Measured properties

Measurements on MgAl2O4 (isotropic average from single-crystal moduli, 500 K) yield a transverse speed of sound of 5.46 km/s.
Measurements on RbCl (Fm-3m, rock salt, Hill average from single-crystal stiffnesses, 295 K) yield a transverse speed of sound of 1.643 km/s.
By experiment, one obtains for Ge (along [110], 77 K) a transverse speed of sound of 3.5736 km/s.
By experiment, one obtains for CdTe (cubic, along [100], 293 K) a transverse speed of sound of 1.87 km/s.
Measurements on SiC (ceramic, sintered, 1273 K) yield a transverse speed of sound of 7.38 km/s.
Measurements on LiNbO3 (propagation along y, polarised along x, along y) yield a transverse speed of sound of 3.9404 km/s.
By experiment, one obtains for GdAlO3 (perovskite, isotropic aggregate) a transverse speed of sound of 4.02 km/s.
By experiment, one obtains for Ge (cubic) a transverse speed of sound of 3.2 km/s.
Measurements on MnP (polarised along b, along c, 296 K) yield a transverse speed of sound of 4.87 km/s.
Measurements on Au (along [100], 293 K) yield a transverse speed of sound of 1.47 km/s.
By experiment, one obtains for W (polarised along [1-10], along [110], 293 K) a transverse speed of sound of 2.82 km/s.
Measurements on MgAl2O4 (spinel) yield a transverse speed of sound of 5.68 km/s.
Measurements on SbSI (in the basal plane) yield a transverse speed of sound of 1 km/s.
Measurements on Na0.47Ca0.53Al1.53Si2.47O8 (plagioclase, displacement along [100], along [011]) yield a transverse speed of sound of 3.44 km/s.
By experiment, one obtains for CaGeO3 (polycrystal, wollastonite structure) a transverse speed of sound of 3.31 km/s.
By experiment, one obtains for Fe2SiO4 (Pnma, fayalite (olivine)) a transverse speed of sound of 3.49 km/s.
By experiment, one obtains for SiO2 (α-quartz, adiabatic, Hill average from single-crystal elastic constants, 293 K) a transverse speed of sound of 4.085 km/s.
Measurements on Mg1.86Fe0.14SiO4 (olivine, displacement along [100], along [010]) yield a transverse speed of sound of 4.886 km/s.
Measurements on NaClO3 (cubic, Hill average of single-crystal constants, 298 K) yield a transverse speed of sound of 2.358 km/s.
Measurements on Pb yield a transverse speed of sound of 0.86 km/s.
By experiment, one obtains for Na0.44Ca0.56Al1.56Si2.44O8 (plagioclase, displacement along [010], along [001]) a transverse speed of sound of 2.72 km/s.
Measurements on ZnS (along [111], 300 K) yield a transverse speed of sound of 2.56 km/s.
Measurements on Al2O3 (R-3c, corundum, slower of two shear branches) yield a transverse speed of sound of 6.12 km/s.
By experiment, one obtains for MgO (periclase, isotropic average from elastic moduli, 298 K) a transverse speed of sound of 6.01 km/s.